Values from experiment

Task: give the experimental result for NaYSe2 (R-3m, NaFeO2 type).
Answer: unit cell a = 4.12 Å, c = 20.82 Å